Al0.30Ga0.70As (AlAs-like mode) by measurement -> zone-centre TO phonon 360.2 cm⁻¹
SrF2 by measurement -> zone-centre TO phonon 223 cm⁻¹
KBr (90 K) by measurement -> zone-centre TO phonon 120 cm⁻¹
GaAs (300 K) by measurement -> zone-centre TO phonon 268.2 cm⁻¹
Ga0.47In0.53As by measurement -> zone-centre TO phonon 226 cm⁻¹
Si (first-order Raman peak, crystalline Si) by measurement -> zone-centre TO phonon 520 cm⁻¹
ZnSe (F-43m, zincblende, 80 K) by measurement -> zone-centre TO phonon 211 cm⁻¹
CdS (P63mc, wurtzite, A1 (E parallel to c)) by measurement -> zone-centre TO phonon 228 cm⁻¹
SiC (α, wurtzite, A1 (E parallel to c)) by measurement -> zone-centre TO phonon 788 cm⁻¹
Mg0.47Zn0.53O (film, cubic, lower-frequency, weaker of two TO modes) by measurement -> zone-centre TO phonon 385 cm⁻¹
LiF (cubic) by measurement -> zone-centre TO phonon 307 cm⁻¹
AgBr by measurement -> zone-centre TO phonon 76 cm⁻¹
CsCl (Pm-3m, film, CsCl structure, 200 K) by measurement -> zone-centre TO phonon 102 cm⁻¹
KBr (Fm-3m, NaCl structure) by measurement -> zone-centre TO phonon 119 cm⁻¹
MgO (1900 K) by measurement -> zone-centre TO phonon 356 cm⁻¹
LiF by measurement -> zone-centre TO phonon 304 cm⁻¹
Al0.15Ga0.85N (film, A1, strained on GaN, along c) by measurement -> zone-centre TO phonon 542.1 cm⁻¹
CsBr (film, 298 K) by measurement -> zone-centre TO phonon 73.5 cm⁻¹
Cd0.04Zn0.96Te (gap mode of Cd, not main mode, 293 K) by measurement -> zone-centre TO phonon 154 cm⁻¹
TlBr (Pm-3m, CsCl type) by measurement -> zone-centre TO phonon 48 cm⁻¹
InSb (film, thin epilayer on GaAs, disorder-activated forbidden mode, 80 K) by measurement -> zone-centre TO phonon 182 cm⁻¹
ZnS by measurement -> zone-centre TO phonon 278 cm⁻¹
SiC (F-43m, zincblende) by measurement -> zone-centre TO phonon 796 cm⁻¹
NaCl (low temperature) by measurement -> zone-centre TO phonon 178 cm⁻¹
KBr by measurement -> zone-centre TO phonon 115 cm⁻¹
SiC (F-43m, film, 3C, epilayer on Si under residual biaxial tensile stress, not strain-free) by measurement -> zone-centre TO phonon 792.9 cm⁻¹
C (Fd-3m, diamond, natural diamond) by measurement -> zone-centre TO phonon 1332 cm⁻¹
GaP (F-43m, zincblende) by measurement -> zone-centre TO phonon 364 cm⁻¹
GaN (P63mc, wurtzite, A1 (E parallel to c)) by measurement -> zone-centre TO phonon 533 cm⁻¹
InAs (cubic, 298 K) by measurement -> zone-centre TO phonon 217.3 cm⁻¹
MgO by measurement -> zone-centre TO phonon 403 cm⁻¹
Si (substrate under MoO3 film) by measurement -> zone-centre TO phonon 520 cm⁻¹